Values from experiment

In the laboratory, Se (hexagonal, absorption-edge study, in the basal plane) shows a refractive index of 2.5. According to lab measurements, Be3Al2Si6O18 (at 589 nm, beryl, along c) has a refractive index of 1.564. In the laboratory, Mn4Zn3(CO3)2(OH)10 (C2/c, at 589 nm, loseyite, natural mineral, minor Mg substitution, least principal value) shows a refractive index of 1.637. According to lab measurements, SiO2 (at 396.848 nm, α-quartz, along c, 291 K) has a refractive index of 1.5677.